## Fe6(OH)12SO4 (green rust GR2, Fe(II) doublet D1, for Fe, 78 K)
Measured results
quadrupole splitting: 2.88 mm/s

## FePO4 (P3121, α, approximate, magnetically ordered, below Néel temperature, for Fe)
Measured results
quadrupole splitting: 0.65 mm/s